Measured properties

formula & method & formation enthalpy [kcal/mol] \\
\hline
USi3 (298 K) & experiment & -31.2 \\
CsF (298 K) & experiment & -131.8 \\
NaOH & experiment & -102.7 \\
EuS (298 K) & experiment & -97.5 \\